Reported measurements

Task: give the experimental result for NH4HF2 (solid).
Answer: density 1.51 g/cm³

Q: What density has been measured for TlZrF5 (P21/c)?
A: 6.12 g/cm³.

Q: What density has been measured for KIO3?
A: 3.99 g/cm³.

Q: What density has been measured for Na (cubic, 293 K)?
A: 0.968 g/cm³.

Task: give the experimental result for ZnCO3 (R-3c, smithsonite, natural mineral, typical average).
Answer: density 4.45 g/cm³

Task: give the experimental result for HgO (orthorhombic).
Answer: density 11.23 g/cm³

Q: What density has been measured for Ti2O3 (trigonal)?
A: 4.49 g/cm³.

Task: give the experimental result for Ca8(B6O11)3Cl4(H2O)4 (parahilgardite).
Answer: density 2.71 g/cm³

Task: give the experimental result for AmOCl (tetragonal, 298 K).
Answer: density 8.96 g/cm³

Task: give the experimental result for SnTe.
Answer: density 6.44 g/cm³

Q: What density has been measured for Al2SiO5 (kyanite, 298 K)?
A: 3.68 g/cm³.

Q: What density has been measured for GaN (P63mc, wurtzite, 300 K)?
A: 6.15 g/cm³.

Q: What density has been measured for Pu (α, given as specific gravity, 293 K)?
A: 19.8 g/cm³.

Q: What density has been measured for CdIn2Te4 (tetragonal)?
A: 5.88 g/cm³.

Q: What density has been measured for PbCO3 (cerussite, specific gravity)?
A: 6.55 g/cm³.

Task: give the experimental result for CaTiSiO5 (sphene, specific gravity).
Answer: density 3.52 g/cm³

Task: give the experimental result for VB (Cmcm, CrB type).
Answer: density 5.44 g/cm³

Task: give the experimental result for Mn (cubic allotrope).
Answer: density 7.26 g/cm³

Q: What density has been measured for Hf(OH)2SO4(H2O) (C2/c)?
A: 3.94 g/cm³.

Task: give the experimental result for NiCO3 (anhydrous).
Answer: density 4.39 g/cm³

Task: give the experimental result for Cs2SO4 (298 K).
Answer: density 4.243 g/cm³

Q: What density has been measured for Ca2Al2SiO7 (gehlenite, printed as relative density)?
A: 3.04 g/cm³.

Q: What density has been measured for Ba (specific gravity relative to water)?
A: 3.6 g/cm³.

Q: What density has been measured for U (β, tetragonal, phase stable at 668-775 C)?
A: 18.11 g/cm³.